Q: What piezoelectric coefficient e11 has been measured for La3Ga5SiO14 (langasite)?
A: -0.44 C/m².